Experimental results

| compound | formation enthalpy [kJ/mol], experimental |
|---|---|
| TlCl3(H2O)4 (Pnma, orthorhombic, 298 K) | -1540 |
| CrI3 (298 K) | -205 |
| Te2Br (298.15 K) | -48 |
| CaCl2(H2O)6 (298 K) | -2610 |
| Cu2In (η) | -24 |
| CaS (298 K) | -460 |
| FeWO4 (monoclinic, 298 K) | -1180 |
| RbCl (298 K) | -430 |
| PbTe (Fm-3m, altaite, 298.15 K) | -71 |
| BeBr2 (298 K) | -356 |
| VCl3 (R-3, BiI3 type) | -581 |
| BaBr2 (298 K) | -757 |
| PbF2 (298 K) | -677 |
| PbSe (clausthalite, 298 K) | -103 |
| Na3VO4 (cubic, 298 K) | -1840 |
| CaAl2O4(H2O)10 (298 K) | -5290 |
| CdSe (α, 298.15 K) | -137 |
| Hg(CN)2 (tetragonal, 298 K) | 264 |
| In2O3 (cubic, 298.15 K) | -926 |
| NaHSeO3 (298.15 K) | -760 |
| RbO2 (tetragonal, 298 K) | -263 |
| CaMgSi2O6 (C2/c, diopside, 298.15 K) | -3210 |
| GaP (from red phosphorus) | -104 |
| PtS (298 K) | -83 |